Mg3Al2Si3O12 (pyrope, smoothed fit to calorimetric data, 298 K) | lab-measured | heat capacity 325.6 J/(mol K)
LiF (298 K) | lab-measured | heat capacity 41.6 J/(mol K)
NaCl (298 K) | lab-measured | heat capacity 50 J/(mol K)
Co (hexagonal) | lab-measured | heat capacity 25.2 J/(mol K)
Be (alpha, 298.15 K) | lab-measured | heat capacity 16.38 J/(mol K)
HoBr3 (298 K) | lab-measured | heat capacity 98.8 J/(mol K)
Mg3Si2O5(OH)4 (serpentine) | lab-measured | heat capacity 301 J/(mol K)
Fe (mean over range, 293 to 373 K) | lab-measured | heat capacity 27.8 J/(mol K)